Values from experiment

According to lab measurements, Zr94Sc11Y1O206 (t' (tetragonal), highest Raman-active mode) has a highest zone-centre phonon of 634 cm⁻¹. In the laboratory, SnO2 (P42/mnm, rutile, B2g, Raman) shows a highest zone-centre phonon of 776 cm⁻¹. According to lab measurements, KMnF3 (Pm-3m, cubic perovskite, LO mode, Mn-F stretching, 298 K) has a highest zone-centre phonon of 500 cm⁻¹. According to lab measurements, AlN (P63mc, wurtzite, E1 LO) has a highest zone-centre phonon of 895 cm⁻¹. According to lab measurements, Ti3AlC2 (highest Raman-active mode, A1g) has a highest zone-centre phonon of 663 cm⁻¹. In the laboratory, CaCO3 (R-3c, calcite, Eu LO mode; silent modes not listed) shows a highest zone-centre phonon of 1549 cm⁻¹. In the laboratory, HfO2 (monoclinic, highest Raman-active mode) shows a highest zone-centre phonon of 774 cm⁻¹. In the laboratory, SrCl2 (Fm-3m, fluorite, F1u LO mode) shows a highest zone-centre phonon of 228 cm⁻¹. In the laboratory, ZrTe3 (Ag diatomic Te-Te stretch) shows a highest zone-centre phonon of 216 cm⁻¹. In the laboratory, RbMnF3 (Pm-3m, cubic perovskite, LO mode, 85 K) shows a highest zone-centre phonon of 469 cm⁻¹. In the laboratory, BiFeO3 (R3c, rhombohedral R3c, bulk sample, E mode) shows a highest zone-centre phonon of 525 cm⁻¹. According to lab measurements, CoFe2O4 (298 K) has a highest zone-centre phonon of 696 cm⁻¹. According to lab measurements, KTaO3 (Pm-3m, cubic perovskite, LO mode) has a highest zone-centre phonon of 833 cm⁻¹. According to lab measurements, MoO3 (Pnma, film, α, orthorhombic, highest observed Raman mode, Ag, 298 K) has a highest zone-centre phonon of 994 cm⁻¹. According to lab measurements, GaN (E1 LO) has a highest zone-centre phonon of 741 cm⁻¹. In the laboratory, SnO2 (P42/mnm, rutile, B2g) shows a highest zone-centre phonon of 782 cm⁻¹. In the laboratory, Fe2.8Ti0.2O4 (titanomagnetite, A1g Raman mode, Lorentzian fit) shows a highest zone-centre phonon of 664.1 cm⁻¹. In the laboratory, ZnO (P63mc, wurtzite, E1 (LO)) shows a highest zone-centre phonon of 583 cm⁻¹. In the laboratory, BiVO4 (powder, symmetric V-O stretching, Raman-active modes only) shows a highest zone-centre phonon of 820 cm⁻¹. According to lab measurements, ZrO2 (monoclinic, highest Raman-active mode) has a highest zone-centre phonon of 757 cm⁻¹. In the laboratory, ZnS (P63mc, wurtzite, E1 and A1 LO) shows a highest zone-centre phonon of 352 cm⁻¹. According to lab measurements, ZrS3 (Ag mode, 298 K) has a highest zone-centre phonon of 530 cm⁻¹. According to lab measurements, Fe3O4 (magnetite, A1g, highest Raman-active mode) has a highest zone-centre phonon of 668 cm⁻¹. In the laboratory, Co3O4 (spinel, A1g, highest of the five Raman-active modes, 312 K) shows a highest zone-centre phonon of 691 cm⁻¹.